Values from experiment

## Ge (acceptor, for In)
Measured results
defect level above the valence band: 11.6 meV

## SiC (P63mc, 4H, acceptor, approximate value, for Al)
Measured results
defect level above the valence band: 200 meV